composition	diffusion prefactor D0 (experimental) [cm²/s]
Mo0.08Ni0.92 (polycrystal, for Mo, 1272 to 1673 K)	1.31
SiO2 (amorphous, first of two entries, for Au)	8.2e-10
Si (intrinsic, for Si, 1493 to 1673 K)	1800
NiO (for Ni, 1273 to 1673 K)	0.0005
Mo (for W, 1973 to 2533 K)	1.7
Co0.9478Mn0.0522 (polycrystal, from Tc up to 1473 K, for Mn)	0.501
SiO2 (amorphous, for As)	67.25
Sn (tetragonal, for Sn)	9
Fe (γ, approximate value, for Mn)	0.57
Al (Fm-3m, fcc, for Cu)	0.65
InAs (for Ag, 873 to 1123 K)	0.00073
Si (low dopant concentration, for Fe, 1373 to 1523 K)	0.0062